Experimental results

Measurements on Sm2(Sn0.25Ti0.25Hf0.25Zr0.25)2O7 yield a thermal conductivity of 1.73 W/(m K).
Measurements on Cu2SnTe3 (polycrystal, 298 K) yield a thermal conductivity of 14.4 W/(m K).